Measured properties

Al65Cu20Co15 (decagonal quasicrystal, in the basal plane, 298 K) was studied experimentally, and its resistivity equals 405 μΩ cm.
As measured, Ag0.297Pd0.703 (30 wt% Ag, 300 K) is found to have a resistivity of 40.7 μΩ cm.
Mo (bcc, ideal, residual resistivity subtracted, 295 K) was studied experimentally, and its resistivity equals 5.33 μΩ cm.
As measured, W (273 K) is found to have a resistivity of 5.05 μΩ cm.
NiGe (film, germanide formed on Ge at 300-500 C) was studied experimentally, and its resistivity equals 16 μΩ cm.
As measured, Al (pure sample, 273 K) is found to have a resistivity of 2.4 μΩ cm.
As measured, Zn (polycrystal, wire, given as conductivity, 288 K) is found to have a resistivity of 5.9 μΩ cm.
As measured, TaC (ceramic) is found to have a resistivity of 20 μΩ cm.
Ag (electrical conductivity, 293 K) was studied experimentally, and its resistivity equals 1.61 μΩ cm.
As measured, Na0.6ReO3 (Na content approximate, 298 K) is found to have a resistivity of 30 μΩ cm.
As measured, Cr (bulk metal, 293 K) is found to have a resistivity of 12.6 μΩ cm.
Cu (conductivity, pure, 293 K) was studied experimentally, and its resistivity equals 1.69 μΩ cm.
Fe3Si (298 K) was studied experimentally, and its resistivity equals 130 μΩ cm.
Mn2RuGa (F-43m, film, C1b, film on MgO) was studied experimentally, and its resistivity equals 280 μΩ cm.
As measured, Ni (polycrystal, 99.94% Ni, melted and forged) is found to have a resistivity of 7.236 μΩ cm.
Cu (conductivity, electrolytic, drawn and annealed in hydrogen, 371 K) was studied experimentally, and its resistivity equals 2.218 μΩ cm.
TaC (approximate, 3373 K) was studied experimentally, and its resistivity equals 145 μΩ cm.
As measured, Pb (200 K) is found to have a resistivity of 13.9 μΩ cm.
As measured, Cu (fcc, bulk) is found to have a resistivity of 1.7 μΩ cm.
Zn (400 K) was studied experimentally, and its resistivity equals 8.64 μΩ cm.
As measured, Mg (conductivity, 293 K) is found to have a resistivity of 4.55 μΩ cm.
Ho was studied experimentally, and its resistivity equals 80 μΩ cm.
As measured, Cu0.902Zn0.098 (293 K) is found to have a resistivity of 3.8 μΩ cm.
YBa2Cu3O7 (film, at 87 GHz; oxygen content 7-δ, δ not stated; unirradiated epitaxial film, in the basal plane, 300 K) was studied experimentally, and its resistivity equals 284 μΩ cm.
Sn (β (white tin), 373 K) was studied experimentally, and its resistivity equals 15.5 μΩ cm.
As measured, Pd (295 K) is found to have a resistivity of 10.5 μΩ cm.
As measured, Y3C0.9 is found to have a resistivity of 130 μΩ cm.
Pu (Im-3m, ε, 774 K) was studied experimentally, and its resistivity equals 110.6 μΩ cm.
Hg (solid, residual resistivity subtracted, 150 K) was studied experimentally, and its resistivity equals 13.3 μΩ cm.
As measured, Co9S8 (given as conductivity, 300 K) is found to have a resistivity of 345 μΩ cm.
As measured, KCu4S2Te (KCu4S3 type, 298 K) is found to have a resistivity of 120 μΩ cm.
As measured, Cr (residual resistivity subtracted, 80 K) is found to have a resistivity of 0.81 μΩ cm.